Reported measurements

| composition | unit cell, measured |
|---|---|
| Na2MoO4(H2O)2 | a = 10.537 Å, b = 13.825 Å, c = 8.453 Å |
| CoAs2 (deformed marcasite, monoclinic, 299 K) | a = 5.049 Å, b = 5.872 Å, c = 3.127 Å |
| Cd (P63/mmc, hcp, 300 K) | a = 2.973 Å, c = 5.618 Å |
| Mg1.56Fe0.39Ca0.05Si2O6 (orthopyroxene) | a = 18.258 Å, b = 8.84 Å, c = 5.192 Å |
| MnCr2S4 (monoclinic high-pressure, cation-deficient NiAs type, quenched from 65 kbar) | a = 5.93 Å, b = 3.429 Å, c = 11.307 Å |
| ZnK2(CN)4 (Fd-3m, spinel) | a = 12.54 Å |
| K5Hg7 (orthorhombic) | a = 10.06 Å, b = 19.45 Å, c = 8.34 Å |
| TbNi9In2 (P4/mbm, YNi9In2 type) | a = 8.212 Å, c = 4.821 Å |
| Ba2SiS4 (orthorhombic) | c = 11.93 Å |
| Sr4Al14O25 (orthorhombic) | a = 24.78 Å, b = 8.49 Å, c = 4.89 Å |
| Cs2HoCl5 (powder, Cs2DyCl5 type) | a = 15.202 Å, b = 9.516 Å, c = 7.454 Å |
| Mg3(PO4)2 (sarcopside) | a = 10.25 Å, b = 4.72 Å, c = 5.92 Å |
| Os2Zr (P63/mmc, C14) | a = 5.219 Å, c = 8.538 Å |
| SiO2 (P63/mmc, high-tridymite) | a = 5.04 Å, c = 8.24 Å |
| ZrC (ceramic, as sintered, with 0.72 wt% N and 0.41 wt% O) | a = 4.695 Å |
| SrGeOS2 (orthorhombic) | a = 4.663 Å |
| TlAlP2O7 (NaFeP2O7 (I) type) | a = 7.468 Å, b = 9.639 Å, c = 8.106 Å |
| RuS2 (Pa-3, laurite, natural crystal) | a = 5.59 Å |
| NiSbS (P213, ullmannite) | a = 5.911 Å |
| GdTc2 (P63/mmc, MgZn2 type (C14)) | a = 5.397 Å, c = 8.883 Å |
| Si7Al9O23N3 (low-X (triclinic superlattice of high-X), composition approximate) | a = 9.684 Å, b = 8.56 Å, c = 11.211 Å |
| DyS (Fm-3m, NaCl type) | a = 5.49 Å |
| U0.0082Zr0.9918 (alpha, hexagonal, 416 K) | c = 5.154 Å |
| NdNi4B (P6/mmm, 298 K) | a = 5.043 Å |
| SrSeO3 (monoclinic) | a = 6.57 Å, b = 5.475 Å, c = 4.455 Å |
| NaAl3(SO4)2(OH)6 (R3m, natroalunite, 298 K) | a = 6.974 Å, c = 16.69 Å |
| Ni60.4Sn39.6 (P63/mmc, InNi2 type, Ni3Sn2 HT, composition from EDX/WDS, annealed at 700 °C, in multiphase sample) | a = 4.131 Å, c = 5.204 Å |
| Cd3Al2Ge3O12 (Ia-3d, garnet) | a = 12.08 Å |
| PuAs (Fm-3m, NaCl type) | a = 5.86 Å |
| Sn3N4 (Fd-3m, γ, spinel) | a = 9.037 Å |
| Ga2Se3 (I41/acd, β, tetragonal, large cell) | a = 23.235 Å, c = 10.828 Å |
| TiBr3 (α, 298 K) | a = 6.47 Å, c = 18.65 Å |